Experimental results

- Cs2NaBi(NO2)6 (cubic): unit cell (measured) a = 11.15 Å
- Ti4O7 (γ, triclinic cell, 298 K): unit cell (measured) a = 5.593 Å
- BiPO4 (powder, monoclinic, hydrothermal nanorods about 80 nm wide): unit cell (measured) a = 6.752 Å, b = 6.912 Å, c = 6.47 Å
- CsUF6 (rhombohedral): unit cell (measured) a = 8.04 Å, c = 8.39 Å
- KMn0.9Ni0.1F3 (cubic, 296.5 K): unit cell (measured) a = 4.174 Å
- Mg2(UO2)(CO3)3(H2O)18 (bayleyite): unit cell (measured) a = 26.65 Å, b = 15.31 Å, c = 6.53 Å
- Mn7(AsO4)2(OH)8 (allactite): unit cell (measured) a = 11.03 Å, b = 12.12 Å, c = 5.509 Å
- Cd4SiSe6 (α, monoclinic): unit cell (measured) a = 12.816 Å
- IrAs2 (arsenopyrite, 298 K): unit cell (measured) b = 6.071 Å
- HfNi (Bf): unit cell (measured) a = 3.218 Å, b = 9.788 Å, c = 4.117 Å
- BaSnO3 (perovskite): unit cell (measured) a = 4.1 Å
- Fe0.93O (Fm-3m, wustite, NaCl type): unit cell (measured) a = 4.301 Å
- NiSbS (pyrite-like): unit cell (measured) a = 5.9 Å
- H3Na(HCO3)(BO3)(H2O)2 (qilianshanite): unit cell (measured) a = 16.119 Å, b = 6.928 Å, c = 6.73 Å
- Ge6Li11: unit cell (measured) a = 4.38 Å, b = 24.55 Å, c = 10.64 Å
- Al2SiO5 (sillimanite, approximate): unit cell (measured) a = 7.49 Å
- Cu2GeTe3 (tetragonal): unit cell (measured) a = 5.959 Å
- Mn11Si19 (approximate, common to the higher manganese silicides): unit cell (measured) a = 5.53 Å
- Ni50Mn25Ga20Fe5 (polycrystal, 7M martensite, as-spun fibre, nominal composition, coexisting with austenite, 298 K): unit cell (measured) a = 6.123 Å, b = 5.804 Å, c = 5.546 Å
- La0.65Ca0.3Na0.05MnO3 (polycrystal, orthorhombic perovskite, 298 K): unit cell (measured) a = 5.449 Å, b = 5.483 Å, c = 7.688 Å
- La2SrCu2O6: unit cell (measured) a = 3.865 Å, c = 19.941 Å
- Mg3Cd (P63/mmc, DO19): unit cell (measured) a = 6.28 Å, c = 5.08 Å
- RhSb3 (Im-3, skutterudite, 298 K): unit cell (measured) a = 9.232 Å
- SrFCl (P4/nmm, PbFCl type): unit cell (measured) a = 4.126 Å
- PrFe4As12 (Im-3, filled skutterudite): unit cell (measured) a = 8.312 Å
- Ni0.56Co0.09Mn0.20Al0.15 (film, A2, Heusler (doubled) cell, sputtered film annealed 5 h): unit cell (measured) a = 5.8 Å
- Na3Mg(PO4)(CO3) (bradleyite): unit cell (measured) a = 8.85 Å, b = 6.63 Å, c = 5.16 Å
- CsHgCl3 (E2_1 (perovskite type)): unit cell (measured) a = 5.45 Å
- FeZn13 (ζ, monoclinic): unit cell (measured) a = 13.424 Å, b = 7.608 Å, c = 5.061 Å
- Fe5Zn21 (Γ1, face-centred cubic): unit cell (measured) a = 17.96 Å
- BaMg(CO3)2 (R32, powder, norsethite): unit cell (measured) a = 5.017 Å, c = 16.77 Å
- ZrS2 (P-3m1, CdI2 type): unit cell (measured) a = 3.661 Å